Experimental results

compound	cohesive energy (measured) [kJ/mol]
Al (sublimation enthalpy)	324
SiC (F-43m, 3C, enthalpy of atomisation from thermochemical data, 298 K)	1240